Experimental results

By experiment, one obtains for FeS (troilite) a Néel temperature of 595 K.
Measurements on UCo2Ge2 (I4/mmm, ThCr2Si2 type, U moments) yield a Néel temperature of 175 K.
By experiment, one obtains for TbZn2 a Néel temperature of 55 K.
By experiment, one obtains for CeTe (Fm-3m, NaCl structure) a Néel temperature of 2.4 K.
By experiment, one obtains for RbCoF3 (approximate) a Néel temperature of 100 K.
By experiment, one obtains for Mn2Au5 (ordered) a Néel temperature of 355 K.
By experiment, one obtains for CoCl2 (layered hexagonal) a Néel temperature of 25 K.
By experiment, one obtains for CrSe (annealed) a Néel temperature of 94 K.
Measurements on CoSO4 (β, CuSO4 type) yield a Néel temperature of 12 K.
By experiment, one obtains for Na0.7FePO4 (Pnma, powder, olivine) a Néel temperature of 66 K.
Measurements on Ce3Sn7 (Ce3Sn7 type) yield a Néel temperature of 5.3 K.
Measurements on FeOOH (β, approximate) yield a Néel temperature of 273 K.
By experiment, one obtains for Ho0.2Tb0.8 a Néel temperature of 213 K.
By experiment, one obtains for MnTe (hexagonal layer) a Néel temperature of 307 K.
By experiment, one obtains for SrFe2As2 (ThCr2Si2 type) a Néel temperature of 205 K.
Measurements on NiCl2(H2O)6 yield a Néel temperature of 5.3 K.
By experiment, one obtains for ZnFe2O4 a Néel temperature of 10 K.
By experiment, one obtains for MnS a Néel temperature of 165 K.
By experiment, one obtains for CsO2 a Néel temperature of 10 K.
By experiment, one obtains for Tb0.96La0.04 (polycrystal, paramagnetic to helical) a Néel temperature of 208 K.
By experiment, one obtains for Pd2MnAl (B2) a Néel temperature of 240 K.
Measurements on CsMnBr3 (from critical power-law description of magnetic peak intensity) yield a Néel temperature of 8.3 K.
By experiment, one obtains for CoO (NaCl structure) a Néel temperature of 291 K.
Measurements on Ba3NbFe3Si2O14 yield a Néel temperature of 27 K.